Experimental results

Experiment gives CsMnF3 (P63/mmc, powder, hexagonal BaTiO3 type (CsMnF3 I)) a unit cell of a = 6.23 Å, c = 15.13 Å.
Experiment gives LiH (Fm-3m, NaCl type) a unit cell of a = 4.086 Å.
Experiment gives CeYb3S6 (monoclinic, unique axis c (gamma angle given)) a unit cell of c = 3.92 Å.
Experiments find that Ce0.55U0.45O2.3 (Fm-3m, fluorite, saturated solid solution, approximate composition) has a unit cell of a = 5.421 Å.
Experiments find that Ca0.75Cd0.25CO3 (R-3c, G0_1 (calcite type)) has a unit cell of a = 4.97 Å, c = 16.83 Å.
Experiment gives K2Ca2(SO4)3 (calcium langbeinite, orthorhombic) a unit cell of a = 10.334 Å, b = 10.501 Å, c = 10.186 Å.
Experiment gives Li4(BePO4)3Br (sodalite type) a unit cell of a = 8.082 Å.
Experiments find that ErCoSn (TiNiSi type) has a unit cell of a = 7.093 Å, b = 4.486 Å, c = 7.431 Å.
Experiments find that Pr3In2Au3 (P-62m, powder, Fe2P type) has a unit cell of a = 7.735 Å, c = 4.137 Å.
Experiment gives F2 (Pm-3n, β, 50 K) a unit cell of a = 6.67 Å.
Experiment gives Ge2Sb2Te5 (metastable cubic) a unit cell of a = 6.012 Å.
Experiment gives Cs2S5 (orthorhombic) a unit cell of a = 7.148 Å, b = 18.49 Å, c = 6.783 Å.
Experiments find that TlCl3 (AlCl3 type) has a unit cell of a = 6.54 Å, b = 11.33 Å, c = 6.32 Å.
Experiments find that In0.53Ga0.47As has a unit cell of a = 5.868 Å.
Experiments find that Y2Fe14BN0.317 (P42/mnm, 300 K) has a unit cell of a = 8.798 Å, c = 12.075 Å.
Experiment gives FeS (P63/mmc, NiAs type, composition may deviate from nominal) a unit cell of a = 3.44 Å, c = 5.8 Å.